{"formula": "CuCl (from emission band temperature shift)", "source": "measured", "electron mass [m_e]": 0.5}
{"formula": "SiC (15R, n-type, transverse, 298 K)", "source": "measured", "electron mass [m_e]": 0.28}
{"formula": "GaSb (F-43m, zinc blende)", "source": "measured", "electron mass [m_e]": 0.039}
{"formula": "Si (diamond structure, longitudinal)", "source": "measured", "electron mass [m_e]": 0.9}